Measured properties

Na4Ca4Si6O18 (P3121, combeite-II) | measured | unit cell a = 10.464 Å, c = 13.176 Å
YCo12B6 (R-3m, SrNi12B6 type, 298 K) | measured | unit cell a = 9.443 Å